formula & method & static permittivity \\
\hline
Se (amorphous, at 400 MHz) & experiment & 6.6 \\
TiO2 (typical value) & experiment & 100 \\